Laboratory data

| formula | Young's modulus [GPa], experimental |
|---|---|
| Ti (commercially pure Grade 1) | 102.7 |
| Ba8Ni3Si43 (clathrate, 298 K) | 137 |
| Sn (I41/amd, β (white tin), 293 K) | 49.9 |
| SiC (approximate average value, 298 K) | 470 |
| TlBr0.42I0.58 (cubic) | 15.85 |
| CoCrFeMnNi (77 K) | 214.5 |
| Cr (Im-3m, bcc) | 290 |
| AlN (ceramic, commercial tile, manufacturer's static value) | 310 |
| Al2O3 (ceramic, 773 K) | 350 |
| Au (Fm-3m, fcc (A1), in tension) | 75.8 |
| SiC (ceramic, dense sintered, 1% open porosity) | 390 |
| Mg (P63/mmc, hcp, annealed, 300 K) | 44.7 |
| ZrO2 (tetragonal, 1573 K) | 98.1 |
| Cu (polycrystal, bulk reference material) | 120 |
| Si (from single-crystal elastic compliances, along [111]) | 186 |
| Cd | 56 |
| Cd (electrodeposit) | 55 |
| Al2O3 (R-3c, polycrystal, α (corundum), approximate value, 298 K) | 400 |
| C (graphite, whisker, along its axis) | 979 |
| Ti0.497Ni0.503 (austenite, shape-memory fiber) | 67 |
| C (graphite, along c) | 35.304 |
| Be (P63/mmc, hcp) | 290.28 |
| SiC (mirror substrate grade, density 3.05 g/cm3) | 400 |
| W (Im-3m, bcc, along [100]) | 393 |